{"formula": "Tl (film, maximum reported for thin films)", "source": "experimental", "superconducting temperature [K]": 3.15}
{"formula": "Ti", "source": "experimental", "superconducting temperature [K]": 0.387}
{"formula": "SrTiO3 (1e+20 carriers per cm³, reduced, oxygen-deficient, degenerate semiconductor)", "source": "experimental", "superconducting temperature [K]": 0.38}
{"formula": "Tl2Ca2Ba2Cu3O10 (bulk superconductivity; oxygen content nominal)", "source": "experimental", "superconducting temperature [K]": 125}
{"formula": "Tl2Ba2Ca2Cu3O10 (2223, oxygen-deficient, O10-delta)", "source": "experimental", "superconducting temperature [K]": 125}
{"formula": "Nb15Mo32.5Ru32.5Rh10Pd10 (hexagonal)", "source": "experimental", "superconducting temperature [K]": 6.19}
{"formula": "YBa2Cu3O7 (film, zero resistance, c-axis film on YSZ-buffered (100) Si)", "source": "experimental", "superconducting temperature [K]": 90}
{"formula": "YBa2Cu3O6.80 (powder)", "source": "experimental", "superconducting temperature [K]": 84}
{"formula": "NbB2 (P6/mmm, AlB2 type)", "source": "experimental", "superconducting temperature [K]": 0.62}
{"formula": "Al2Cu (I4/mcm, Al2Cu type)", "source": "experimental", "superconducting temperature [K]": 1.02}
{"formula": "Y2Ba5Cu7O15 (Pmm2, maximum Tc, oxygen content 15-δ)", "source": "experimental", "superconducting temperature [K]": 98}
{"formula": "YBa2Cu3O7 (film, 1-2-3, c-axis oriented PE-MOCVD film on (100) LaAlO3, oxygen content nominal (7-x, x not stated))", "source": "experimental", "superconducting temperature [K]": 89.8}